Experimental results

composition	unit cell (experimental)
Fe4Be3(SiO4)3Te (cubic)	a = 8.369 Å
Pt3Ge (monoclinic)	a = 7.93 Å, b = 7.767 Å, c = 5.52 Å
CuBiS2 (orthorhombic)	a = 6.125 Å, b = 3.89 Å, c = 14.512 Å
NiAl2O4 (Fd-3m, spinel)	a = 8.046 Å
Ba8Ga14.5Sn31.5 (clathrate type I, 298 K)	a = 11.68 Å
YBa2(Cu0.983Fe0.017)3O7 (orthorhombic, oxygen content 7-delta)	a = 3.878 Å, b = 3.84 Å, c = 11.69 Å
In4(P2S6)3 (low-temperature monoclinic, alternative cell setting, a and c interchanged)	a = 18.23 Å, b = 10.5 Å, c = 6.83 Å
LuB12 (Fm-3m, UB12 type)	a = 7.463 Å
MgSO4(H2O)7 (epsomite)	b = 11.99 Å, c = 6.858 Å
Mn2O3(OH) (groutellite)	a = 4.7 Å, b = 9.531 Å, c = 2.864 Å
Ba2CdOsO6 (Fm-3m, double perovskite)	a = 8.363 Å
As2Te3 (R3m, powder, β, metastable form)	a = 4.06 Å, c = 29.59 Å